Laboratory data

Au (Fm-3m, fcc) | lab-measured | elastic constant C11 189 GPa
PbTe (200 K) | lab-measured | elastic constant C11 115.73 GPa
BaF2 (cubic, adiabatic, 298 K) | lab-measured | elastic constant C11 89.5 GPa
Si (adiabatic, 298 K) | lab-measured | elastic constant C11 166 GPa
Fe0.759Ga0.241 | lab-measured | elastic constant C11 186 GPa
PbF2 (300 K) | lab-measured | elastic constant C11 88.8 GPa
Mo (Im-3m, bcc, 1273 K) | lab-measured | elastic constant C11 404 GPa
Na0.76Ca0.24Al1.24Si2.76O8 (plagioclase, twinned natural crystal, treated as monoclinic) | lab-measured | elastic constant C11 81.8 GPa
RbF (Fm-3m, NaCl type, 300 K) | lab-measured | elastic constant C11 55.09 GPa
Nb0.248Mo0.752 (Im-3m, bcc, 300 K) | lab-measured | elastic constant C11 422.3 GPa
CuZn (Pm-3m, B2, 298 K) | lab-measured | elastic constant C11 129 GPa
Si (398 K) | lab-measured | elastic constant C11 164.3 GPa
KCl (sylvite, 298 K) | lab-measured | elastic constant C11 40.95 GPa
Y3Fe2.66Ga2.34O12 (Ia-3d, garnet, 300 K) | lab-measured | elastic constant C11 284.7 GPa
SrTiO3 (cubic perovskite) | lab-measured | elastic constant C11 316 GPa
Hf (P63/mmc, hcp) | lab-measured | elastic constant C11 181 GPa